Measured properties

| composition | core-level binding energy [eV], measured |
|---|---|
| Tl2O3 (4f7/2, for Tl) | 117.5 |
| Dy (5p3/2, for Dy) | 23.1 |